Consider RbBiGeS4, which has a forbidden gap of about 2.23 eV. RbC8 has no forbidden gap: it is a metal.